K3Sb (α) is known to have a forbidden gap of around 1.1 eV.

Pb3Sb8S15 is a semiconductor whose forbidden gap is about 1.6 eV.